Values from experiment

Experiment gives Pd0.6Ag0.4 (dilute hydrogen, for H, 533 to 913 K) an activation energy of diffusion of 26 kJ/mol.
Experiments find that W (N2 pressure 0-300 torr, for N, 1673 to 2473 K) has an activation energy of diffusion of 119 kJ/mol.